By experiment, one obtains for Cu2ZnSnS4 (kesterite) a unit cell of a = 5.427 Å, c = 10.848 Å.

Measurements on GaNd (CrB type) yield a unit cell of a = 4.421 Å, b = 11.22 Å, c = 4.17 Å.

Measurements on Co2Si (orthorhombic) yield a unit cell of a = 7.114 Å, b = 4.92 Å, c = 3.738 Å.

By experiment, one obtains for CaTiO3 (orthorhombic perovskite, low-temperature form, below 600 C) a unit cell of a = 5.37 Å, b = 7.64 Å, c = 5.44 Å.

By experiment, one obtains for Ga3Y5 (P63/mcm, Si3Mn5 type) a unit cell of a = 8.567 Å, c = 6.468 Å.

By experiment, one obtains for Ni10P3Sn5 (T3, triclinic Ni10P3Sn5 type) a unit cell of c = 10.238 Å.

By experiment, one obtains for Sr(IO3)2 (α-Ba(IO3)2 type) a unit cell of a = 12.995 Å, b = 7.899 Å, c = 8.072 Å.

Measurements on NiSO4(H2O)7 (orthorhombic) yield a unit cell of a = 11.7 Å, c = 6.84 Å.

By experiment, one obtains for ErNd2S4 (I-43d, Th3P4 type) a unit cell of a = 8.49 Å.

By experiment, one obtains for NbN (Fm-3m, B1 (rock-salt)) a unit cell of a = 4.38 Å.

By experiment, one obtains for Pu (γ, 508 K) a unit cell of a = 3.159 Å, b = 5.768 Å, c = 10.162 Å.

Measurements on Li0.28WO3 (Pm-3m, cubic perovskite) yield a unit cell of a = 3.737 Å.

Measurements on Ti0.75Nb0.25C yield a unit cell of a = 4.348 Å.

By experiment, one obtains for Ga2S3 (α, B3, form below 550 C) a unit cell of a = 5.19 Å.

Measurements on K2PtCl6 (Fm-3m, K2PtCl6 type) yield a unit cell of a = 9.76 Å.

Measurements on Ba10(PO4)6F2 (apatite) yield a unit cell of a = 10.153 Å, c = 7.733 Å.

Measurements on Sr6Sb4Mn3O14(OH)10 (I-43d, powder, garnet-type (hydrogarnet-like), cubic) yield a unit cell of a = 13.137 Å.

By experiment, one obtains for Bi6Zn2Nb4O21 (β, monoclinic zirconolite) a unit cell of a = 13.104 Å, b = 7.673 Å, c = 12.158 Å.

Measurements on K2PbCu(NO2)6 yield a unit cell of a = 10.65 Å.

Measurements on NH4Cr(SO4)2 (H3_2) yield a unit cell of a = 4.79 Å, c = 8.39 Å.

Measurements on NdO0.7F0.3BiS2 (P4/nmm) yield a unit cell of a = 3.999 Å, c = 13.5 Å.

By experiment, one obtains for U2N2P (P-3m1, hexagonal La2O3 type) a unit cell of c = 6.552 Å.

By experiment, one obtains for Ca5(PO4)3Cl (chlorapatite, CaCl2-deficient, melt-grown) a unit cell of a = 9.615 Å, c = 6.771 Å.

Measurements on Cr(PO3)3 (E form, hexagonal) yield a unit cell of a = 11.017 Å, c = 9.381 Å.